Experimental results

| formula | Young's modulus [GPa], measured |
|---|---|
| W (isotropic average from single-crystal elastic constants, 80 K) | 417.7 |
| TiN (cubic) | 436 |